[measured] LiAgSO4 (bcc, for Ag): activation energy of diffusion = 0.52 eV
[measured] La0.8Sr0.2MnO3 (tabulated as chemical diffusion, 1 atm, for O): activation energy of diffusion = 2.8 eV
[measured] Fe (α, solid solution, for B): activation energy of diffusion = 0.88029 eV
[measured] Ag (for Pt, 923 to 1223 K): activation energy of diffusion = 2.47 eV
[measured] Fe (α (bcc), impurity diffusion, for N): activation energy of diffusion = 0.8 eV
[measured] LiFePO4 (chemical diffusion, nominally pure, for Li, along b): activation energy of diffusion = 0.7 eV
[measured] LiNbO3 (annealing of proton-exchanged layer, X-cut, for H, along a): activation energy of diffusion = 1.44 eV
[measured] Ta (for C, 1723 to 2473 K): activation energy of diffusion = 1.7476 eV
[measured] Bi2Te3 (for Cu, along c): activation energy of diffusion = 0.8 eV
[measured] SiO2 (amorphous, film, P2O5 vapor source, N2 ambient, for P): activation energy of diffusion = 2.3 eV
[measured] As2S3 (amorphous, approximate value, diffusion in the bulk of samples, for Ag): activation energy of diffusion = 1 eV
[measured] CoO (chemical diffusion coefficient, for Co, 1273 to 1524 K): activation energy of diffusion = 1.0588 eV